Energy gap
- Al23O27N5: 6.2 eV
- RbWTaO6: 3.8 eV